As measured, Ar (solid, 0 K) is found to have an elastic constant C12 of 1.83 GPa.

As measured, CaSO4 (anhydrite, 298 K) is found to have an elastic constant C12 of 16.5 GPa.

As measured, CdS (P63mc, greenockite, constant electric field, 298 K) is found to have an elastic constant C12 of 50.4 GPa.

As measured, AlPO4 (berlinite, approximately constant field) is found to have an elastic constant C12 of 9.3 GPa.

Mo (bcc) was studied experimentally, and its elastic constant C12 equals 161 GPa.

Al (Fm-3m, fcc) was studied experimentally, and its elastic constant C12 equals 61.9 GPa.

As measured, NiSO4(H2O)6 (tetragonal) is found to have an elastic constant C12 of 23.1 GPa.

As measured, Al (Fm-3m, fcc) is found to have an elastic constant C12 of 61.8 GPa.

As measured, NaI (Fm-3m, NaCl type, 298 K) is found to have an elastic constant C12 of 8.9 GPa.

Au0.25Cu0.75 (Fm-3m, A1, adiabatic, 298 K) was studied experimentally, and its elastic constant C12 equals 133.7 GPa.

Al2SiO4F2 (topaz) was studied experimentally, and its elastic constant C12 equals 125.5 GPa.

As measured, KCl (Fm-3m, NaCl structure) is found to have an elastic constant C12 of 6.98 GPa.

As measured, Ni (adiabatic, 293 K) is found to have an elastic constant C12 of 147.3 GPa.

SrF2 (Fm-3m, fluorite, 300 K) was studied experimentally, and its elastic constant C12 equals 43.05 GPa.

As measured, SiC (hexagonal) is found to have an elastic constant C12 of 98 GPa.

CaO (Fm-3m, lime, 298 K) was studied experimentally, and its elastic constant C12 equals 57.7 GPa.

CaF2 (295.5 K) was studied experimentally, and its elastic constant C12 equals 44.62 GPa.

As measured, Fe (bcc) is found to have an elastic constant C12 of 134 GPa.

Pd (adiabatic, 298 K) was studied experimentally, and its elastic constant C12 equals 176 GPa.

TiO2 (tetragonal) was studied experimentally, and its elastic constant C12 equals 178 GPa.

As measured, Al2MgO4 (Fd-3m, spinel) is found to have an elastic constant C12 of 153 GPa.

As measured, Be (hexagonal, 150 K) is found to have an elastic constant C12 of 27.7 GPa.

As measured, Si (313 K) is found to have an elastic constant C12 of 63.8 GPa.

As measured, Mg1.82Fe0.18SiO4 (olivine, 298 K) is found to have an elastic constant C12 of 67.9 GPa.